As measured, NiO (ceramic, 0% porosity, 1073 K) is found to have a thermal conductivity of 5.02 W/(m K).

Si (high purity, 1000 K) was studied experimentally, and its thermal conductivity equals 31.2 W/(m K).

As measured, TiO2 (P42/mnm, rutile, along c, 50 K) is found to have a thermal conductivity of 66 W/(m K).

As measured, Al (engineering material) is found to have a thermal conductivity of 202 W/(m K).